The accepted value for the band gap of InAs0.4Sb0.6 is 0.1 eV. Antimony sulphoiodide is characterized by a band gap of about 1.84 eV.